Values from experiment

## Y0.95Tb0.05Ta0.9Nb0.1O4 (powder, M' monoclinic)
Measured results
monoclinic angle β: 96 °

## PbZr0.52Ti0.48O3 (powder, monoclinic, 10 K)
Measured results
monoclinic angle β: 90 °

## Cd(OH)2 (powder, γ, monoclinic Im)
Measured results
monoclinic angle β: 91 °

## K2MoO2F4(H2O)
Measured results
monoclinic angle β: 96 °

## CuSO4(H2O)3 (bonattite)
Measured results
monoclinic angle β: 97 °

## Fe4Al18Si8O46(OH)2 (staurolite, idealised formula, some cation sites partially occupied)
Measured results
monoclinic angle β: 90 °

## Bi4Ti3O12 (Aurivillius, B1a1)
Measured results
monoclinic angle β: 90 °

## BaAlF5 (β)
Measured results
monoclinic angle β: 92 °

## BaY2F8 (monoclinic)
Measured results
monoclinic angle β: 100 °

## FeCl3(H2O)6 (hydromolysite)
Measured results
monoclinic angle β: 100 °

## AsS (pararealgar)
Measured results
monoclinic angle β: 97 °

## InVTe2O8 (P21/n setting)
Measured results
monoclinic angle β: 94 °

## Cs4Ge4S10 (monoclinic)
Measured results
monoclinic angle β: 107 °

## Cs3Nd(CrO4)3
Measured results
monoclinic angle β: 107 °

## Pb7Sb8S19 (heteromorphite)
Measured results
monoclinic angle β: 91 °

## NiTi (martensite, monoclinic)
Measured results
monoclinic angle β: 98 °